Experimental results

[measured] Fe (1473 K): thermal conductivity = 31.6 W/(m K)
[measured] W (nominal value, sintered and arc-cast rods, 293 K): thermal conductivity = 173 W/(m K)
[measured] BN (film, hexagonal, 11 layers, suspended, exfoliated, in the basal plane, 300 K): thermal conductivity = 360 W/(m K)
[measured] Au (fcc): thermal conductivity = 315.5 W/(m K)